[lab-measured] Fe0.651Ni0.349 (fcc, Invar, 36 wt% Ni): magnetic order = ferromagnetic
[lab-measured] Mn3Pt (Pm-3m, Cu3Au type, atomically ordered): magnetic order = antiferromagnetic
[lab-measured] MnAs0.25Sb0.75: magnetic order = ferromagnetic
[lab-measured] DyNiGe (Pnma, TiNiSi type): magnetic order = antiferromagnetic
[lab-measured] YbMo6S8 (Chevrel phase): magnetic order = antiferromagnetic
[lab-measured] CeCu2In: magnetic order = antiferromagnetic
[lab-measured] Mn3Si (Fm-3m, DO3, non-collinear): magnetic order = antiferromagnetic
[lab-measured] Co0.6Fe0.4 (film): magnetic order = ferromagnetic
[lab-measured] CaRuO3 (Cmcm, post-perovskite): magnetic order = antiferromagnetic
[lab-measured] NiS2: magnetic order = antiferromagnetic
[lab-measured] Fe75P15C10 (amorphous, liquid-quenched glass): magnetic order = ferromagnetic
[lab-measured] Fe0.88Ru0.12 (Im-3m, film, bcc, sputter-deposited): magnetic order = ferromagnetic
[lab-measured] Co3Sn2S2 (R-3m, shandite): magnetic order = ferromagnetic
[lab-measured] Ni0.45Mn0.55 (film): magnetic order = antiferromagnetic
[lab-measured] MnFe2O4 (Fd-3m, spinel, described as inverse spinel): magnetic order = ferrimagnetic
[lab-measured] CaFe2As2: magnetic order = antiferromagnetic
[lab-measured] Ho2PdSi3 (long-period modulated structure, zero field, 1.6 K): magnetic order = antiferromagnetic
[lab-measured] Ce2Fe14BH3.7 (P42/mnm): magnetic order = ferromagnetic
[lab-measured] CoBr2(H2O)6 (C2/m, monoclinic): magnetic order = antiferromagnetic
[lab-measured] FeGe (C2/m, monoclinic (CoGe type)): magnetic order = antiferromagnetic
[lab-measured] Tb2O2S (hexagonal): magnetic order = antiferromagnetic
[lab-measured] CeRh2Si2: magnetic order = antiferromagnetic
[lab-measured] Cr7Te8: magnetic order = ferromagnetic
[lab-measured] MnCo0.98Zr0.02Ge (Pnma, orthorhombic TiNiSi-type): magnetic order = ferromagnetic
[lab-measured] La0.5Ca0.5MnO3 (CE-type magnetic structure): magnetic order = antiferromagnetic
[lab-measured] GdCo3: magnetic order = ferrimagnetic
[lab-measured] EuSe (metamagnetic, ferromagnetic in small applied field): magnetic order = antiferromagnetic
[lab-measured] CrS1.194 (polycrystal, NiAs type with ordered vacancies (Cr5S6), below about 158 K; ferrimagnetic from there to 305 K): magnetic order = antiferromagnetic
[lab-measured] Fe4GeTe2 (R-3m, 7 layers thick): magnetic order = ferromagnetic
[lab-measured] MnPSe3 (Neel type): magnetic order = antiferromagnetic
[lab-measured] La0.7Ca0.15Sr0.15Mn0.9Ga0.1O3 (R-3c, polycrystal, rhombohedral perovskite): magnetic order = ferromagnetic
[lab-measured] Mn79.5Fe15.6Cu4.9: magnetic order = antiferromagnetic